When KFeF3 is measured, the Néel temperature is 113 K. When Er2O2Bi (polycrystal) is measured, the Néel temperature is 3 K. When TmCrO3 (Pnma, Cr sublattice) is measured, the Néel temperature is 124 K. When MnBr2(H2O)4 is measured, the Néel temperature is 2.136 K.